Values from experiment

CoUO4 | experimental | Néel temperature 12 K
MnF2 (body-centred tetragonal magnetic ion lattice) | experimental | Néel temperature 67 K
Mn (I-43m, α) | experimental | Néel temperature 90 K
DyMnO3 (hexagonal, Mn ordering) | experimental | Néel temperature 57 K
NiS | experimental | Néel temperature 263 K
K2FeCl5(H2O) (deuterated (D2O in place of H2O)) | experimental | Néel temperature 14 K
Rb2Mn0.60Mg0.40F4 (onset of long-range order) | experimental | Néel temperature 8 K
FeCuO2 (R-3m, polycrystal, delafossite, upper of two transitions, second at 11 K) | experimental | Néel temperature 16 K
GdMn2O5 (approximate; onset of incommensurate order, commensurate below about 33 K) | experimental | Néel temperature 40 K
TmFeO3 | experimental | Néel temperature 632 K
UN1.59 (α-U2N3+x) | experimental | Néel temperature 94 K
MnFeO3 | experimental | Néel temperature 58 K
CuF2(H2O)2 | experimental | Néel temperature 11 K
TbB4 | experimental | Néel temperature 43 K
KCoF3 | experimental | Néel temperature 109 K
RbMnF4(H2O) (canted, weak ferromagnetism) | experimental | Néel temperature 8.3 K
Tb2ZrS5 (powder) | experimental | Néel temperature 9.3 K
CrSb2 | experimental | Néel temperature 273 K
MnF2 | experimental | Néel temperature 67 K
BiFeO3 (R3c, rhombohedral perovskite, G-type, approximate) | experimental | Néel temperature 640 K
CaFe3O5 (ceramic) | experimental | Néel temperature 286 K
GdAsSe (orthorhombic, distorted PbFCl type) | experimental | Néel temperature 10 K
EuNi2Ge2 | experimental | Néel temperature 34 K
ErAlGa (P6/mmm, AlB2 type) | experimental | Néel temperature 2.8 K
V7O13 | experimental | Néel temperature 43 K
TbCu6Al6 (I4/mmm, ThMn12 type) | experimental | Néel temperature 33 K
Pr0.64Ca0.36MnO3 (Pnma, approximate, charge-ordered below 210 K) | experimental | Néel temperature 140 K
CrAs | experimental | Néel temperature 280 K
Mn0.85Cu0.15 | experimental | Néel temperature 368 K
Tm (P63/mmc, hcp) | experimental | Néel temperature 57 K
Ho2O2S | experimental | Néel temperature 2.2 K
CrN (NaCl type) | experimental | Néel temperature 273 K